Reported measurements

Measurements on V (Im-3m, bcc, purity above 99.98%, calorimetric) yield a Debye temperature of 380 K.